- NbCl3.18 (298 K): formation enthalpy (experimental) -143.6 kcal/mol
- LuCl3 (298 K): formation enthalpy (experimental) -227.9 kcal/mol
- AgF(H2O)2 (298 K): formation enthalpy (experimental) -191.4 kcal/mol
- ZnSO4(H2O)6 (298 K): formation enthalpy (experimental) -663.8 kcal/mol
- FeSi (P213, FeSi type): formation enthalpy (experimental) -19.2 kcal/mol
- Co2SiO4 (298 K): formation enthalpy (experimental) -353 kcal/mol
- CaB4O7 (amorphous): formation enthalpy (experimental) -790.48 kcal/mol
- CaF2: formation enthalpy (experimental) -286.26 kcal/mol
- KCr(SO4)2(H2O)12 (298 K): formation enthalpy (experimental) -1383.1 kcal/mol
- TiB2 (P6/mmm, AlB2 type, 298 K): formation enthalpy (experimental) -72 kcal/mol
- ZrCl4 (298 K): formation enthalpy (experimental) -231.9 kcal/mol
- Dy2O3 (body-centred cubic, 298.15 K): formation enthalpy (experimental) -446.8 kcal/mol
- SbO2 (298 K): formation enthalpy (experimental) -113.5 kcal/mol
- Sb4O6 (I, orthorhombic, 298 K): formation enthalpy (experimental) -338.7 kcal/mol
- ZnSb (298 K): formation enthalpy (experimental) -4.552 kcal/mol
- In5S6 (298 K): formation enthalpy (experimental) -185 kcal/mol
- W2C (hexagonal): formation enthalpy (experimental) -7.9 kcal/mol
- LiI (Fm-3m, NaCl structure, 298 K): formation enthalpy (experimental) -64.8 kcal/mol
- CaCl2 (hydrophilite, 298 K): formation enthalpy (experimental) -189.8 kcal/mol
- Ba(ClO4)2 (298 K): formation enthalpy (experimental) -191.2 kcal/mol
- La2S3 (Ce2S3 type, 298 K): formation enthalpy (experimental) -292 kcal/mol
- YbCl3: formation enthalpy (experimental) -224 kcal/mol
- Na2ZnO2 (298 K): formation enthalpy (experimental) -188 kcal/mol
- Au2O3: formation enthalpy (experimental) -3 kcal/mol